Reported measurements

BaFe10.5Mn1.5O19 (powder, hexaferrite, 12k site, component 1, for Fe, 300 K) | experimental | hyperfine field 41.2 T
NiCr2O4 (tetrahedral site, approximate value, for Ni) | experimental | hyperfine field 45 T
Fe2O3 (powder, hematite, in airborne particles, for Fe, 298 K) | experimental | hyperfine field 51.8 T
Fe0.849P0.151 (amorphous, film, average of distribution, pulse-plated, 9.0 wt% P, for Fe, 300 K) | experimental | hyperfine field 22.8 T
Ta0.8Fe0.2S3 (monoclinic, chain I site, field-induced, in 2.5 T applied field, for Fe, 4.2 K) | experimental | hyperfine field 1.04 T
EuTe (ferromagnetically aligned state, for Eu) | experimental | hyperfine field 31.4 T
Fe (Im-3m, α, dilute 111Cd probe at centre of cubic defect, not substitutional, positive sign, for Cd, 298 K) | experimental | hyperfine field 11.5 T
Fe (dilute impurity in iron host, for Bi) | experimental | hyperfine field 119.1 T
TmFe4B (2c site, for Fe, 77 K) | experimental | hyperfine field 24.2 T
Y3Fe5O12 (Ia-3d, powder, garnet, tetrahedral (d) site, for Fe, 298 K) | experimental | hyperfine field 40 T
Fe0.5Ni0.5 (fcc, mean of hyperfine field distribution, disordered alloy, for Fe) | experimental | hyperfine field 29.3 T
GdMnSi (dilute Sn impurity probe, field negative in sign, for Sn, 77 K) | experimental | hyperfine field 25.5 T
Fe (film, first atomic layer at W(110) interface, 21-layer film, prepared at 300 K, for Fe) | experimental | hyperfine field 20.9 T
Sm3Fe24Cr5 (Fe site type 3, for Fe, 4.2 K) | experimental | hyperfine field 19.8 T
YBa2Cu3O6 (Cu site, antiferromagnetically ordered state, for Cu) | experimental | hyperfine field 7.665 T
Mn0.5Mg0.75Fe1.75O4 (polycrystal, smaller-field, weaker of two overlapping sextets; approximate composition, for Fe, 293 K) | experimental | hyperfine field 40 T
Fe (for Fe, 77 K) | experimental | hyperfine field 33.8 T
Yb2Co3Al9 (for Yb, 0.06 K) | experimental | hyperfine field 95 T
Pt0.07Co0.93 (at 195Pt nucleus, field negative, for Pt, 29 K) | experimental | hyperfine field 77 T
Fe2.1Mn0.9Al (Fm-3m, L21, Fe X-sublattice, low-field sextet; sample also contains fct phase, for Fe, 80 K) | experimental | hyperfine field 24.93 T
Fe2O3 (hematite, hematite in coal coke, NaOH-treated, for Fe, 298 K) | experimental | hyperfine field 51.57 T
Cu0.6Zn0.4Fe2O4 (spinel, A-site, for Fe, 298 K) | experimental | hyperfine field 45 T
ErMn2H4.6 (approximate; no magnetic order, slow paramagnetic relaxation, for Er, 1.5 K) | experimental | hyperfine field 500 T
Fe5C2 (χ, distribution peak, carbide phase in polished steel surface, for Fe, 298 K) | experimental | hyperfine field 17 T
Gd2Fe14B (8j2 site, for Fe, 298 K) | experimental | hyperfine field 36.3 T
Fe0.8Al0.2 (powder, bcc disordered, mean of distribution, mechanically alloyed 12 h, nanocrystalline, for Fe) | experimental | hyperfine field 28.2 T
Fe0.5CrSe2 (for Fe) | experimental | hyperfine field 8.9 T
FeCl2 (rhombohedral, well below Néel temperature, for Fe) | experimental | hyperfine field 0.45 T
La2Fe14B (4g site, for La, NMR, 4.2 K) | experimental | hyperfine field 44.1 T
La2Cu0.995Fe0.005O4 (Fe dopant on Cu site, approximate, magnetically ordered state, for Fe) | experimental | hyperfine field 45 T
Fe2O3 (α (hematite), minor phase in olivine heated 17 h at 1200 °C, for Fe, 298 K) | experimental | hyperfine field 51.8 T
RbFeF4 (extrapolated to 0 K, for Fe, 0 K) | experimental | hyperfine field 53.7 T